[experimental] Fe2TiO5 (pseudobrookite, Cmcm setting, 793 K): unit cell = a = 3.74 Å, b = 9.843 Å, c = 10.058 Å
[experimental] Ni2(OH)3Cl (P-3m1, α, C6 type): unit cell = a = 3.19 Å
[experimental] Cu2Pb(TeO3)2Cl2 (polycrystal, monoclinic): unit cell = a = 7.24 Å, b = 7.269 Å, c = 8.285 Å
[experimental] Os (P63/mmc, hcp (A3)): unit cell = a = 2.72 Å, c = 4.314 Å
[experimental] SmNi2Sn2 (I4/mmm, CeAl2Ga2 type): unit cell = a = 4.391 Å, c = 10.09 Å
[experimental] Ti0.75Al0.125Ga0.125 (α (hcp), annealed at 1270 C for 3 h; disordered hcp subcell): unit cell = a = 2.883 Å
[experimental] HgNd (Pm-3m, CsCl type, 298 K): unit cell = a = 3.78 Å
[experimental] Cu2ZnSiS4 (orthorhombic): unit cell = b = 6.396 Å